Experimental results

composition, source, formation enthalpy [kcal/mol]
CsNO3 (298 K), lab-measured, -118.11
ICN (298 K), lab-measured, 38.3
P3N5 (298 K), lab-measured, -71.4
Mg2Sn, lab-measured, -17.2
Al2O3, lab-measured, -393
CeF3(H2O) (298 K), lab-measured, -472.4
K2O (298 K), lab-measured, -86
Rb2IrCl6 (298 K), lab-measured, -290.9
ThBr4(H2O)12 (298 K), lab-measured, -1116
Pt(OH)2 (298 K), lab-measured, -87.5
Tl2Se (298 K), lab-measured, -22.12
LiH (298 K), lab-measured, -21.7